Cu (293 to 1357 K) | measured | linear thermal expansion coefficient 22.7 10⁻⁶/K
H2O (ice, 23 K) | measured | linear thermal expansion coefficient -6.1 10⁻⁶/K
Ga2O3 (R-3c, powder, α (corundum), along c) | measured | linear thermal expansion coefficient 11 10⁻⁶/K
B4C (ceramic, mean up to the given temperature) | measured | linear thermal expansion coefficient 4.8 10⁻⁶/K
Zr2(WO4)(PO4)2 | measured | linear thermal expansion coefficient -3.5 10⁻⁶/K
Sc2O3 (300 K) | measured | linear thermal expansion coefficient 6.4 10⁻⁶/K
Sn (at STP) | measured | linear thermal expansion coefficient 20 10⁻⁶/K
Ni (293 to 473 K) | measured | linear thermal expansion coefficient 13.9 10⁻⁶/K